As measured, Cs2MnSn3Se8 (orthorhombic) is found to have a band gap of 1.86 eV.
As measured, Mg2Sn is found to have a band gap of 0.33 eV.
As measured, K4Nb6O17 (layered photocatalyst) is found to have a band gap of 3.3 eV.
As measured, GaAs (300 K) is found to have a band gap of 1.44 eV.
TiO2 (approximate, 300 K) was studied experimentally, and its band gap equals 3.0 eV.
As measured, InSb (4.2 K) is found to have a band gap of 0.24 eV.
GaP (indirect, low temperature) was studied experimentally, and its band gap equals 2.34 eV.
In0.56Al0.44P (at direct-indirect crossover composition, cathodoluminescence, 300 K) was studied experimentally, and its band gap equals 2.33 eV.
As measured, GaN (film, hexagonal, band-to-band emission peak, cathodoluminescence, 280 K) is found to have a band gap of 3.42 eV.
As measured, GaAs (approximate, rounded value) is found to have a band gap of 1.5 eV.
Mg2NiH4 (film, high-temperature cubic, approximate value, resistivity and optical absorption) was studied experimentally, and its band gap equals 1.3 eV.
KP15 (photoluminescence band peak, photoluminescence) was studied experimentally, and its band gap equals 1.8 eV.
As measured, BaSe is found to have a band gap of 3.7 eV.
As measured, CdS (P63mc, wurtzite) is found to have a band gap of 2.47 eV.
ZnO (298 K) was studied experimentally, and its band gap equals 3.4 eV.
CdIn2S4 (Fd-3m, spinel, indirect, allowed, optical, 300 K) was studied experimentally, and its band gap equals 2.28 eV.